Experimental results

According to lab measurements, BN (cubic, 298 K) has a Knoop hardness of 4500 kgf/mm². According to lab measurements, ZrB2 (hexagonal) has a Knoop hardness of 2300 kgf/mm². According to lab measurements, Ta4ZrC5 (100 g load, 298 K) has a Knoop hardness of 1550 kgf/mm². According to lab measurements, SiO2 (α-quartz, 100 g load) has a Knoop hardness of 820 kgf/mm². In the laboratory, Ti ((10-10) face, α, 100 g load, long axis of indenter perpendicular to c, crystal B) shows a Knoop hardness of 94 kgf/mm². According to lab measurements, VB2 (100 g load, 294 K) has a Knoop hardness of 2800 kgf/mm². In the laboratory, ZnS (cubic) shows a Knoop hardness of 178 kgf/mm². In the laboratory, SiO2 (amorphous) shows a Knoop hardness of 580 kgf/mm². According to lab measurements, MgO (Fm-3m, (110) face, rocksalt, along [001]) has a Knoop hardness of 420 kgf/mm². In the laboratory, Al (fcc) shows a Knoop hardness of 15 kgf/mm². According to lab measurements, TiN (cubic, 30 g load) has a Knoop hardness of 2160 kgf/mm². According to lab measurements, ZnS (polycrystal, pressure-sintered Irtran-2) has a Knoop hardness of 250 kgf/mm². In the laboratory, C (film, diamond) shows a Knoop hardness of 6500 kgf/mm². In the laboratory, BN (F-43m, cubic, load 0.1 kgf) shows a Knoop hardness of 4700 kgf/mm². According to lab measurements, W has a Knoop hardness of 485 kgf/mm². In the laboratory, BN (cubic, 298 K) shows a Knoop hardness of 4700 kgf/mm². According to lab measurements, AgGaSe2 has a Knoop hardness of 230 kgf/mm². In the laboratory, SiO2 (amorphous, fused silica, 200 g load) shows a Knoop hardness of 461 kgf/mm². In the laboratory, Ca5(PO4)3(OH) (ceramic, hydroxyapatite, sintered, 98% dense) shows a Knoop hardness of 450 kgf/mm². In the laboratory, SiC (P63mc, moissanite) shows a Knoop hardness of 3000 kgf/mm². In the laboratory, SiC (approximate value) shows a Knoop hardness of 2480 kgf/mm². In the laboratory, CdSe shows a Knoop hardness of 71 kgf/mm². In the laboratory, Al2O3 (R-3c, α (sapphire), in the basal plane) shows a Knoop hardness of 1800 kgf/mm². In the laboratory, UN (Fm-3m, NaCl type) shows a Knoop hardness of 580 kgf/mm².